Measured properties

AlAs (F-43m, zincblende, X valley, transverse, 300 K) by measurement -> electron mass 0.19 m_e
PbTe (longitudinal) by measurement -> electron mass 0.2 m_e
Ge (L-point valley, longitudinal) by measurement -> electron mass 1.59 m_e
RbI (Fm-3m, rock salt, band mass, not polaron mass) by measurement -> electron mass 0.37 m_e
Ge (longitudinal, 4 K) by measurement -> electron mass 1.57 m_e
PbTe (low temperature, transverse) by measurement -> electron mass 0.024 m_e
InSb (density-of-states) by measurement -> electron mass 0.0145 m_e
Mg2Si0.4Sn0.6 (polycrystal, 1.5e+20 carriers per cm³, density-of-states, converged bands, Sb-doped x=0.0075, 298 K) by measurement -> electron mass 1.9 m_e